Measured properties

ZnIn2Te4 (I-4, reflectivity) was studied experimentally, and its smallest direct gap equals 1.87 eV.

As measured, FeSi2 (film, β, reference film, same growth conditions) is found to have a smallest direct gap of 0.87 eV.